Reported measurements

formula & method & elastic constant C12 [GPa] \\
\hline
Fe0.940Si0.060 (cubic, adiabatic, 298 K) & experiment & 136 \\
NaCl & experiment & 13 \\